According to lab measurements, H2O (ice, average index) has a refractive index of 1.3.
According to lab measurements, GaAs (F-43m, at 10000 nm, zincblende) has a refractive index of 3.2.
According to lab measurements, ZnGeP2 (I-42d, at 10600 nm, chalcopyrite, along c) has a refractive index of 3.1.
In the laboratory, K2SO4 (at 486 nm, orthorhombic, middle principal value) shows a refractive index of 1.5.
In the laboratory, AgI (at 589 nm) shows a refractive index of 2.2.
According to lab measurements, Zn3(AsO4)2(H2O)8 (at 589 nm, least principal value) has a refractive index of 1.6.
According to lab measurements, CoDyF5 (at 589 nm, greatest principal value) has a refractive index of 1.6.
According to lab measurements, ZnS (approximate) has a refractive index of 2.4.
According to lab measurements, Mn3O4 (at 671 nm, hausmannite, Li light, along c) has a refractive index of 2.1.
According to lab measurements, PbSO4 (at 589 nm, anglesite) has a refractive index of 1.9.
According to lab measurements, ErCl3(H2O)6 (at 589.3 nm, monoclinic, middle principal value) has a refractive index of 1.6.
According to lab measurements, PbCrO4 (at 589 nm, crocoite) has a refractive index of 2.4.
According to lab measurements, Ca3Fe2(SiO4)3 (Ia-3d, at 589 nm, garnet, ideal end-member composition) has a refractive index of 1.9.
In the laboratory, YAlO3 (Nd-doped, along b) shows a refractive index of 2.
According to lab measurements, BeO (at 589 nm, hexagonal, in the basal plane, 298 K) has a refractive index of 1.7.
According to lab measurements, PbNb4O11 (at 1064.2 nm, point group mm2, middle principal value) has a refractive index of 2.3.
In the laboratory, KO2 (α, tetragonal) shows a refractive index of 1.4.
According to lab measurements, NaI (at 589 nm, cubic) has a refractive index of 1.8.
In the laboratory, Al2SiO4F2 (at 590 nm, topaz, least principal value) shows a refractive index of 1.6.
According to lab measurements, Si (at 633 nm, 300 K) has a refractive index of 3.9.
In the laboratory, CsI (at 644 nm, 297 K) shows a refractive index of 1.8.
In the laboratory, ZnGeP2 (at 2000 nm, wavelength approximate, along c) shows a refractive index of 3.2.
In the laboratory, (CaO)3(Al2O3)3.5(SiO2)3(P2O5)2(H2O)18 (P6/mmm, at 589 nm, perhamite, in the basal plane) shows a refractive index of 1.6.
In the laboratory, CdSe (at 1014 nm) shows a refractive index of 2.5.